compound & method & magnetic order \\
\hline
La0.4Sr0.6MnO3 (polycrystal, insulating) & experiment & antiferromagnetic \\
CuSeO4(H2O)5 (chain Cu spins only, in applied field; other Cu spins paramagnetic) & experiment & antiferromagnetic \\
VAu4 (ordered alloy) & experiment & ferromagnetic \\
RbFeCl3 (high-pressure form) & experiment & ferrimagnetic \\
Y1.7Bi1.3Fe5O12 & experiment & ferrimagnetic \\
Pb3Fe2WO9 (powder, cubic perovskite, with weak ferromagnetism from canting) & experiment & antiferromagnetic \\
Zn0.2Mn2.8O4 & experiment & ferrimagnetic \\
Ni0.8Fe0.2H (fcc metal lattice, H in octahedral sites) & experiment & ferromagnetic \\
Zn0.95Co0.05O (film, pulsed laser deposited, moment depends on carrier density, 298 K) & experiment & ferromagnetic \\
CeAl3 (P63/mmc, hexagonal) & experiment & antiferromagnetic \\
NdMn12 (I4/mmm, ThMn12 type) & experiment & antiferromagnetic \\
KFe4(OH)4(AsO4)3(H2O)8 (pharmacosiderite) & experiment & antiferromagnetic \\
FeF2 (body-centred tetragonal Fe lattice) & experiment & antiferromagnetic \\
CeRhGe & experiment & antiferromagnetic \\
NiS (P63/mmc, β, low-temperature insulating phase) & experiment & antiferromagnetic \\
NdIrGe (Pnma, TiNiSi type) & experiment & antiferromagnetic \\
TbFeO3 (Tb and Fe ordered, below about 3 K) & experiment & antiferromagnetic \\
Cd2Os2O7 (Fd-3m, pyrochlore) & experiment & antiferromagnetic \\
CaYCrO4 (Cmce, canted) & experiment & antiferromagnetic \\
Sr2MnGaO5 (brownmillerite, G-type, Mn moments normal to MnO2 planes, oxygen excess near 0) & experiment & antiferromagnetic \\
Er3Cu4Si4 (powder, propagation vector [0 1/2 0] for Er(2d), [1/3 1/2 1/2] for Er(4e)) & experiment & antiferromagnetic \\
EuSe (AF-II phase below 1.8 K, zero field) & experiment & antiferromagnetic \\
Cu2MnGe (Heusler) & experiment & ferromagnetic \\
DyNi2B2C (zero-field state, coexists with superconductivity) & experiment & antiferromagnetic \\